Table 2. Band gap of some solids
Material	E_g (eV)
magnesium tungstate	4.06
Hg₂Mg	0